Measured properties

In the laboratory, Sb (gray, hexagonal) shows a density of 6.68 g/cm³.
In the laboratory, LaNi5H6 shows a density of 6.43 g/cm³.
In the laboratory, VOCl (Pmmn) shows a density of 3.45 g/cm³.
According to lab measurements, Cu(IO3)(OH) (Pnma, salesite, calculated from X-ray cell) has a density of 4.9 g/cm³.
According to lab measurements, ZnV2O4 (Fd-3m, spinel) has a density of 5.17 g/cm³.
According to lab measurements, LuSi has a density of 8.461 g/cm³.
In the laboratory, Sn (β (white)) shows a density of 7.3 g/cm³.
In the laboratory, Na0.38K0.008Ca0.612Al1.612Si2.388O8 (labradorite, natural sample, formula from mol% Ab-An-Or) shows a density of 2.705 g/cm³.
According to lab measurements, CaB6 (Pm-3m, CaB6 type) has a density of 2.49 g/cm³.
In the laboratory, NiAsS (gersdorffite) shows a density of 6.11 g/cm³.
According to lab measurements, TcF6 (cubic, 298 K) has a density of 3 g/cm³.
In the laboratory, C (P63/mmc, α-graphite) shows a density of 2.265 g/cm³.